In the laboratory, Au shows a work function of 5.34 eV. In the laboratory, B2O3 shows a work function of 4.7 eV. In the laboratory, Cr shows a work function of 4.62 eV. According to lab measurements, ThB6 (298 K) has a work function of 2.91 eV. According to lab measurements, GaN ((0001) face, n-type, clean surface) has a work function of 3.88 eV. In the laboratory, TiO2 (apparent, from Richardson plot, 1500 to 2000 K) shows a work function of 3.87 eV. In the laboratory, Pd (film, polycrystalline film evaporated in UHV) shows a work function of 5.55 eV. According to lab measurements, Th has a work function of 3.5 eV. According to lab measurements, Cu (fcc) has a work function of 4.47 eV. In the laboratory, Si ((100) face, n-type) shows a work function of 4.82 eV. In the laboratory, ScB2 shows a work function of 3.76 eV. In the laboratory, Ta (effective Richardson-Dushman value, from emission slope) shows a work function of 4.1018 eV. In the laboratory, W ((113) face) shows a work function of 4.55 eV. According to lab measurements, As has a work function of 3.75 eV. According to lab measurements, Ba (polycrystal, preferred literature value) has a work function of 2.35 eV. According to lab measurements, Pt (electrode metal) has a work function of 5.3 eV. In the laboratory, Pt (approximate value, electrode) shows a work function of 5.6 eV. According to lab measurements, Zr has a work function of 4.12 eV. According to lab measurements, Ir ((100) face, unreconstructed (1x1) surface) has a work function of 6.15 eV. In the laboratory, Cu (average of widely scattered measurements) shows a work function of 4.47 eV. In the laboratory, Zr (hexagonal) shows a work function of 3.93 eV. In the laboratory, Gd shows a work function of 3.1 eV. In the laboratory, Ir (Fm-3m, (100) face, fcc) shows a work function of 5.67 eV. According to lab measurements, Mo (Im-3m, (111) face, bcc) has a work function of 4.36 eV.